Measurements on Ca19MgNa2(PO4)14 (R3c, powder, mean over 8-coordinated Ca2 site, for Ca-O) yield a bond length of 2.4974 Å.
Measurements on PuOF (fluorite, metal-anion distance, O and F not distinguished, for Pu-(O,F)) yield a bond length of 2.473 Å.
Measurements on Ar (Fm-3m, fcc, for Ar-Ar, 4 K) yield a bond length of 3.76 Å.
Measurements on Sc2S3 (oF80, for Sc-S) yield a bond length of 2.57 Å.
By experiment, one obtains for YBa2Cu3O6 (P4/mmm, ceramic, tetragonal, Cu(1)-O(1), shortest Cu-O, for Cu-O, 298 K) a bond length of 1.792 Å.
By experiment, one obtains for ZnO (microwire, single bond along threefold axis, for Zn-O, along c) a bond length of 1.9902 Å.
By experiment, one obtains for CuIr2S4 (Fd-3m, cuproiridsite, octahedral site, for Ir-S) a bond length of 2.367 Å.
Measurements on Ba2NiF6 (tetragonal, shorter of two Ni-F distances, for Ni-F) yield a bond length of 1.97 Å.
Measurements on YCrB4 (Pbam, YCrB4 type, for B-B) yield a bond length of 1.66 Å.
By experiment, one obtains for Ni1.03Mg0.97SiO4 (Pnma, olivine, mean Si-O distance, for Si-O, 297 K) a bond length of 1.638 Å.
By experiment, one obtains for AlBr3 (P21/c, AlBr3 type, monoclinic, shortest bond, to terminal Br, for Al-Br) a bond length of 2.22 Å.
Measurements on CuBr (sphalerite, for Cu-Br) yield a bond length of 2.46 Å.
By experiment, one obtains for ThSi2 (α, for Si-Si) a bond length of 2.39 Å.
By experiment, one obtains for Tm3Fe5O12 (Ia-3d, garnet, shorter of two R-O distances, for Tm-O, 673 K) a bond length of 2.34 Å.
Measurements on YBa2Cu3O7 (approximate, chain Cu site, oxygen content 7-δ, for Cu-O, along c) yield a bond length of 1.8 Å.
By experiment, one obtains for TiO2 (Pbcn, TiO2(II), α-PbO2 type, four shorter bonds of the octahedron, for Ti-O) a bond length of 1.91 Å.
By experiment, one obtains for RbMnFe(CN)6(H2O) (F-43m, high-temperature phase, for Mn-N) a bond length of 2.205 Å.
By experiment, one obtains for Eu (Im-3m, bcc A2, for Eu-Eu, 298 K) a bond length of 3.964 Å.
By experiment, one obtains for Ni4B3 (Pnma, orthorhombic, B(1)-B(1) chain, limited accuracy, for B-B) a bond length of 1.86 Å.
Measurements on SnMo5O8 (P21/c, shortest of several distances, for Mo-O) yield a bond length of 1.95 Å.
By experiment, one obtains for Sr2MnGaO5.46 (Cmmm, powder, orthorhombic, short apical bond, split Ga site in disordered structure, for Ga-O) a bond length of 1.809 Å.
Measurements on MnS (Fm-3m, rock salt (B1), for Mn-S) yield a bond length of 2.606 Å.
Measurements on BaIrO3 (C2/m, 5H, mean over Ir3 octahedron, for Ir-O, 298 K) yield a bond length of 2.017 Å.
By experiment, one obtains for LiNi0.65Co0.15Mn0.2O2 (R-3m, 3a site, average over mixed cations, for Mn-O) a bond length of 1.973 Å.
Measurements on C4F (for C-F) yield a bond length of 1.4 Å.
By experiment, one obtains for K2WO4 (C2/m, for W-O) a bond length of 1.79 Å.
By experiment, one obtains for Fe3(SO4)4(H2O)14 (P-1, roemerite, S(2)-O(5), for S-O) a bond length of 1.497 Å.
Measurements on NbAs2 (NbAs2 type, monoclinic, for Nb-Nb) yield a bond length of 3.01 Å.
By experiment, one obtains for V3Sb2 (within planar Sb6 hexagon layers, for Sb-Sb) a bond length of 3.2 Å.
Measurements on Pr (Fm-3m, fcc, for Pr-Pr) yield a bond length of 3.64 Å.
Measurements on YNbO4 (powder, M (monoclinic fergusonite), shortest of four distances, doped with 5 mol% Eu3+ and Tb3+, for Y-O) yield a bond length of 2.304 Å.
Measurements on Pb (Fm-3m, fcc, for Pb-Pb) yield a bond length of 3.48 Å.